Measured properties

Q: What bond length has been measured for Li2Te (for Li-Te)?
A: 2.82 Å.

Q: What bond length has been measured for NaAuCl4(H2O)2 (Pnma, orthorhombic, for Au-Cl)?
A: 2.28 Å.

Q: What bond length has been measured for Bi2MoO6 (koechlinite, shortest of several Bi-O distances, for Bi-O)?
A: 2.25 Å.

Task: give the experimental result for Lu (P63/mmc, hcp, for Lu-Lu).
Answer: bond length 3.46 Å

Q: What bond length has been measured for CaHAsO4(H2O)3 (average, As to non-hydroxyl O, for As-O)?
A: 1.68 Å.

Q: What bond length has been measured for CeN (Fm-3m, rocksalt, for Ce-N)?
A: 2.511 Å.

Task: give the experimental result for Mg (P63/mmc, hexagonal, shorter of two neighbour distances, for Mg-Mg).
Answer: bond length 3.19 Å

Q: What bond length has been measured for SrSn(PO4)2 (C2/c, shortest of several distances, for Sn-O, 298 K)?
A: 1.983 Å.

Task: give the experimental result for Ge (α, cF8, for Ge-Ge, 298 K).
Answer: bond length 2.45 Å

Task: give the experimental result for Mn(OH)2 (CdX2 type (layered), for Mn-O).
Answer: bond length 2.196 Å

Task: give the experimental result for Mo3Ir (Pm-3n, A15, for Mo-Mo).
Answer: bond length 2.48 Å

Q: What bond length has been measured for SnS2 (CdX2 type, for Sn-S)?
A: 2.564 Å.

Q: What bond length has been measured for Nd2(SO4)3(H2O)8 (to O(8), shortest of eight Nd-O, for Nd-O)?
A: 2.373 Å.

Task: give the experimental result for Fe0.5Ni0.5Sb2 (Pnnm, marcasite/loellingite type, four of the six cation-anion bonds, for (Fe,Ni)-Sb, 298 K).
Answer: bond length 2.568 Å

Task: give the experimental result for Ni81B19 (amorphous, for Ni-Ni).
Answer: bond length 2.52 Å

Q: What bond length has been measured for LaCl (R-3m, ZrBr type, for La-Cl)?
A: 2.911 Å.

Task: give the experimental result for VO2 (monoclinic distorted rutile, shorter of alternating metal-metal distances along chain, for V-V).
Answer: bond length 2.62 Å

Task: give the experimental result for C (Fd-3m, diamond structure, normal conditions, from measured lattice constant, for C-C).
Answer: bond length 1.545 Å

Task: give the experimental result for NaN3 (for N-N).
Answer: bond length 1.178 Å

Q: What bond length has been measured for ZrCo6Ge6 (P6/mmm, for Co-Co)?
A: 2.53 Å.

Q: What bond length has been measured for Mg2Si (for Mg-Si)?
A: 2.77 Å.

Q: What bond length has been measured for MgF2 (P42/mnm, rutile, apical bond, two per octahedron, for Mg-F)?
A: 1.982 Å.

Task: give the experimental result for NaCrSi2O6 (C2/c, ureyite, mean of octahedral M1 site, synthetic, almost pure, for Cr-O).
Answer: bond length 1.998 Å

Task: give the experimental result for La2(OH)4SO4(H2O)2 (powder, shortest rare earth-hydroxyl oxygen distance, for La-O).
Answer: bond length 2.472 Å

Task: give the experimental result for Pd9Ag2Bi2S4 (I4/mmm, thalhammerite, synthetic, average tetragonal substructure, for Pd-Ag, 293 K).
Answer: bond length 2.905 Å

Task: give the experimental result for CaO (for Ca-O).
Answer: bond length 2.406 Å

Task: give the experimental result for FeSbS (P21/c, arsenopyrite type, shortest of three Fe-Sb bonds, for Fe-Sb).
Answer: bond length 2.547 Å

Task: give the experimental result for TmBr3 (for Tm-Br).
Answer: bond length 2.805 Å

Q: What bond length has been measured for InVO4 (Cmcm, shorter of two V-O distances, for V-O)?
A: 1.66 Å.

Task: give the experimental result for S (Pbcn, cyclo-S20, orthorhombic, mean over the ring, for S-S).
Answer: bond length 2.047 Å

Q: What bond length has been measured for Cu2OCl2 (Fddd, for Cu-O)?
A: 1.94 Å.

Q: What bond length has been measured for FeOOH (lepidocrocite, shortest bonds of octahedron, for Fe-O)?
A: 2 Å.